LaCoPO | measured | Curie temperature 43 K
La0.62Pb0.38MnO3 (second of two determination methods) | measured | Curie temperature 340 K
DyCo3B2 | measured | Curie temperature 20.6 K
Li0.5Fe2.5O4 (spinel) | measured | Curie temperature 958 K
Sr2FeMoO6 (I4/m, tetragonal double perovskite, 11.69% Fe/Mo antisite defects) | measured | Curie temperature 412 K
Eu4P2Se | measured | Curie temperature 22.5 K
Fe0.814V0.186 | measured | Curie temperature 1056 K
Fe64Ni36 (fcc) | measured | Curie temperature 520 K
EuO (Fm-3m, rocksalt) | measured | Curie temperature 69 K
MnFe2O4 (spinel) | measured | Curie temperature 573 K
GdCl3 | measured | Curie temperature 2 K
Co2Ba0.6Sr2.4Fe24O41 | measured | Curie temperature 638 K
CrSe (film, ultrathin CVD-grown flakes, in 1000 Oe) | measured | Curie temperature 280 K
Pt0.548Ni0.452 | measured | Curie temperature 54.2 K
Pr0.64Ca0.36Mn0.97Cr0.03O3 | measured | Curie temperature 130 K
Dy0.25Er0.75Al2 (listed as T_C or temperature of peak magnetocaloric effect) | measured | Curie temperature 24.4 K